Values from experiment

SiC (F-43m, 3C, indirect; excitonic gap, free-exciton binding energy not added, photoluminescence, 2 to 4 K) | experimental | band gap 2.39 eV
BeTe (indirect) | experimental | band gap 2.8 eV
CuSCN | experimental | band gap 3.4 eV
InPO4 | experimental | band gap 3.8 eV
SnS (film, indirect, as-deposited, p-type) | experimental | band gap 1.17 eV
PbI2 (approximate) | experimental | band gap 2.4 eV
Si (intrinsic, 77 K) | experimental | band gap 1.18 eV
SiO2 (amorphous, film, thermal oxide) | experimental | band gap 8.9 eV